Rh2Ga9 has a gap of 0 eV. It is a metal. For NpRh3, the gap is zero.